{"formula": "BaTiO3 (tetragonal, 300 K)", "source": "experimental", "thermal conductivity [W/(m K)]": 6}
{"formula": "Mg(NO3)2(H2O)6 (328.8 K)", "source": "experimental", "thermal conductivity [W/(m K)]": 0.67}
{"formula": "Si3N4 (ceramic, sintered 1900 °C, annealed 1600 °C, MgSiN2 + Y2O3 additives, 298 K)", "source": "experimental", "thermal conductivity [W/(m K)]": 117}
{"formula": "MgO (periclase, 973 K)", "source": "experimental", "thermal conductivity [W/(m K)]": 9.6}
{"formula": "Se (along c, 77 K)", "source": "experimental", "thermal conductivity [W/(m K)]": 14}
{"formula": "TiC (1773 K)", "source": "experimental", "thermal conductivity [W/(m K)]": 44}
{"formula": "KAlSi3O8 (orthoclase, 298 K)", "source": "experimental", "thermal conductivity [W/(m K)]": 3.2}
{"formula": "Pt (673 K)", "source": "experimental", "thermal conductivity [W/(m K)]": 74}
{"formula": "C (Fd-3m, diamond, natural samples, 298 K)", "source": "experimental", "thermal conductivity [W/(m K)]": 2000}
{"formula": "NaCl (Fm-3m, 300 K)", "source": "experimental", "thermal conductivity [W/(m K)]": 6.5}
{"formula": "C (amorphous, film, ta-C, tetrahedral amorphous carbon, 70 nm thick, 298 K)", "source": "experimental", "thermal conductivity [W/(m K)]": 3.5}
{"formula": "Al70Ni15Co15 (decagonal quasicrystal, along periodic axis, along c, 298 K)", "source": "experimental", "thermal conductivity [W/(m K)]": 15}
{"formula": "Rh (100 K)", "source": "experimental", "thermal conductivity [W/(m K)]": 190}
{"formula": "Si3N4 (ceramic, with 1% MgO, 1773 K)", "source": "experimental", "thermal conductivity [W/(m K)]": 13}
{"formula": "SiC (α, in the basal plane, 77 K)", "source": "experimental", "thermal conductivity [W/(m K)]": 4000}
{"formula": "Re (hcp, in the basal plane, 1600 K)", "source": "experimental", "thermal conductivity [W/(m K)]": 63}